Laboratory data

compound	core-level binding energy (measured) [eV]
Mo (3s1/2, for Mo)	505
Se (2p3/2, for Se)	1436